Values from experiment

formula	bulk modulus (measured) [GPa]
NaF (polycrystal, cubic, 293 K)	49
Pr	30